Consider TlSbS2, which has a band gap of approximately 1.56 eV.

It takes about 1.5 eV to lift an electron across the band gap of CuLaPbS3.

As4S4 is a semiconductor. Its band gap is about 2.5 eV.

The band gap of Bi2S3 is 1.3 eV.